Ru (hexagonal, 298 K) | measured | elastic constant C44 181 GPa
Ni | measured | elastic constant C44 122 GPa
SiC (F-43m, 3C) | measured | elastic constant C44 236 GPa
W | measured | elastic constant C44 163 GPa
ZnO (hexagonal, constant E, 298 K) | measured | elastic constant C44 42.47 GPa
Be3Al2Si6O18 (beryl, 298 K) | measured | elastic constant C44 65.36 GPa
CaMgSi2O6 (diopside, 298 K) | measured | elastic constant C44 74 GPa
Ga (α-Ga) | measured | elastic constant C44 35 GPa
MgO(Al2O3)3.5 (spinel, 298 K) | measured | elastic constant C44 156 GPa
ZnSe (F-43m, zinc blende) | measured | elastic constant C44 39.2 GPa
YbB6 (200 K) | measured | elastic constant C44 41 GPa
Co (hexagonal) | measured | elastic constant C44 75 GPa
Te (trigonal, 293 K) | measured | elastic constant C44 34.1 GPa
CaF2 (77.4 K) | measured | elastic constant C44 36.09 GPa
In (tetragonal) | measured | elastic constant C44 6.51 GPa
Y (P63/mmc, hcp, 400 K) | measured | elastic constant C44 23.33 GPa